Experimental results

compound & method & unit cell \\
\hline
NaBi0.08Ta0.92O3 (orthorhombic) & experiment & a = 5.49 Å, b = 7.77 Å, c = 5.5 Å \\
Cd0.825Pd0.175 (γ, gamma-brass type (D8_1-3)) & experiment & a = 9.96 Å \\
KTi0.5Sn0.5OPO4 (powder, solid-state reaction, nominal composition) & experiment & a = 12.93 Å, b = 10.63 Å, c = 6.45 Å \\
BaBi4Ti4O15 (bismuth layered perovskite, orthorhombic cell, 298 K) & experiment & c = 41.78 Å \\
HAl(UO2)4(PO4)4(H2O)16 (sabugalite) & experiment & a = 19.43 Å, b = 9.84 Å, c = 9.85 Å \\
HgO (trigonal, P3(1,2)21) & experiment & a = 3.58 Å, c = 8.68 Å \\
TiAl3 (I4/mmm, TiAl3 type, face-centred tetragonal cell) & experiment & a = 5.43 Å, c = 8.59 Å \\
PbZrO3 (orthorhombic (I)) & experiment & a = 5.88 Å, b = 11.77 Å, c = 8.22 Å \\
TmFeO3 & experiment & a = 5.25 Å, b = 5.58 Å, c = 7.58 Å \\
BaSrFe4O8 (P-31m, trigonal) & experiment & a = 5.45 Å, c = 8.1 Å \\
Si0.238V0.747C0.016 (Pm-3n, A15) & experiment & a = 4.72 Å \\
YSb (Fm-3m, NaCl type) & experiment & a = 6.17 Å \\